Task: give the experimental result for NH4NaHPO4(H2O)4 (microcosmic salt, 298 K).
Answer: density 1.574 g/cm³

Q: What density has been measured for Al2O3 (rhombohedral)?
A: 4 g/cm³.

Task: give the experimental result for S7NH (orthorhombic, 293 K).
Answer: density 2.01 g/cm³

Q: What density has been measured for Ti (hex)?
A: 4.51 g/cm³.